Laboratory data

Measurements on LaSrAlO4 yield a unit cell of a = 3.77 Å.
By experiment, one obtains for Li2FeSiO4 (P2_1/n) a unit cell of b = 10.657 Å.
Measurements on Th6Mn23 (Fm-3m, Th6Mn23 type) yield a unit cell of a = 12.523 Å.
By experiment, one obtains for Cu2CdSiS4 (orthorhombic) a unit cell of c = 6.251 Å.
Measurements on Al6Si2O13 (mullite, mullite 2) yield a unit cell of a = 7.541 Å.
Measurements on Bi2O3 (ceramic, δ, cubic, phase in ZnO varistor, containing dissolved Zn and Sb) yield a unit cell of a = 5.48 Å.
Measurements on Y(OH)3 (P63/m, hexagonal) yield a unit cell of a = 6.27 Å, c = 3.55 Å.
By experiment, one obtains for PbS a unit cell of a = 5.936 Å.